Reported measurements

## NaAlSi2O6(H2O) (at 589 nm, analcite, weakly birefringent, twinned large crystals)
Experimental results
birefringence: 0.001

## CdSiP2 (I-42d, at 2066 nm, chalcopyrite, 300 K)
Experimental results
birefringence: 0.051

## SiO2 (quartz, brown (smoky) quartz variety)
Experimental results
birefringence: 0.009

## MgAlBO4 (at 589 nm, sinhalite)
Experimental results
birefringence: 0.04

## Ag3AsS3 (proustite, approximate, over most of transmission band, negative uniaxial)
Experimental results
birefringence: 0.2

## Al2O3 (R-3c, at 200 nm, sapphire)
Experimental results
birefringence: 0.0117

## TiO2 (P42/mnm, at 589 nm, rutile)
Experimental results
birefringence: 0.28

## ZrSiO4 (zircon)
Experimental results
birefringence: 0.055

## SiO2 (at 589 nm, tridymite, orthorhombic)
Experimental results
birefringence: 0.003

## TiO2 (Pbca, at 589 nm, brookite)
Experimental results
birefringence: 0.117

## KBe2BO3F2 (R32, at 546 nm)
Experimental results
birefringence: 0.0848

## CaMg(CO3)2 (at 589 nm, dolomite)
Experimental results
birefringence: 0.179

## CaAl2Si2O8 (P-1, at 589 nm, anorthite)
Experimental results
birefringence: 0.013

## LiNbO3 (R3c, at 100 to 150 GHz, 300 K)
Experimental results
birefringence: 1.57

## FeCO3 (at 589 nm, siderite, uniaxial negative)
Experimental results
birefringence: 0.242

## YPO4 (I41/amd, at 589 nm, xenotime)
Experimental results
birefringence: 0.095

## Ca2Al(AlSi3O10)(OH)2 (at 589 nm, prehnite)
Experimental results
birefringence: 0.03

## HfF4 (at 589 nm)
Experimental results
birefringence: 0.04

## ZnGeP2 (I-42d, at 199862 nm, chalcopyrite, at 1.5 THz, vertical gradient freeze grown)
Experimental results
birefringence: 0.034

## BaCa2Al6Si9O30(H2O)2 (at 589 nm, armenite, biaxial negative)
Experimental results
birefringence: 0.011

## Al2O3 (R-3c, at 589 nm, corundum, sapphire)
Experimental results
birefringence: 0.009

## Cs2Ni(SO4)2(H2O)6 (at 589 nm, monoclinic Tutton's salt)
Experimental results
birefringence: 0.0075

## (NH4)2Mn(SO4)2(H2O)6 (at 589 nm, monoclinic Tutton's salt)
Experimental results
birefringence: 0.0112

## PbMoO4 (at 589 nm, wulfenite)
Experimental results
birefringence: 0.12